{"formula": "Pd ((111) face)", "source": "experimental", "work function [eV]": 5.16}
{"formula": "Al (in vacuum)", "source": "experimental", "work function [eV]": 4.25}
{"formula": "Pt", "source": "experimental", "work function [eV]": 5.42}
{"formula": "B (approximate value)", "source": "experimental", "work function [eV]": 4.4}